Values from experiment

Task: give the experimental result for Bi2PdO4 (P4/ncc, tetragonal, Bi2CuO4 type).
Answer: unit cell c = 5.892 Å

Task: give the experimental result for LiHg3 (P63/mmc, D0_19).
Answer: unit cell a = 6.24 Å, c = 4.794 Å